- Nd2(MoO4)3: unit cell (experimental) a = 16.79 Å, b = 11.72 Å, c = 15.85 Å
- ZnLu2S4 (olivine type): unit cell (experimental) c = 6.26 Å
- Sn (I41/amd, white tin (tetragonal)): unit cell (experimental) a = 5.82 Å
- Ag2S (h2, cubic, 923 K): unit cell (experimental) a = 6.34 Å